{"formula": "Na2Hg3S4 (orthorhombic)", "source": "lab-measured", "unit cell": "a = 7.308 Å, b = 14.011 Å, c = 8.231 Å"}
{"formula": "MnNi (P4/mmm, CuAu I type (L1_0))", "source": "lab-measured", "unit cell": "c = 3.53 Å"}
{"formula": "NbGe0.15 (Nb-rich limit of Nb3Ge phase at 1600 C)", "source": "lab-measured", "unit cell": "a = 5.177 Å"}
{"formula": "Ni (Fm-3m, A1, 293.15 K)", "source": "lab-measured", "unit cell": "a = 3.523 Å"}
{"formula": "Pu (I4/mmm, δ′, high-temperature phase)", "source": "lab-measured", "unit cell": "a = 3.326 Å, c = 4.463 Å"}
{"formula": "ScB2 (P6/mmm, AlB2 type, 298 K)", "source": "lab-measured", "unit cell": "a = 3.147 Å, c = 3.516 Å"}
{"formula": "CaCrO4 (tetragonal)", "source": "lab-measured", "unit cell": "a = 7.265 Å"}
{"formula": "OsSi1.5 (tetragonal, approximate composition)", "source": "lab-measured", "unit cell": "c = 8.962 Å"}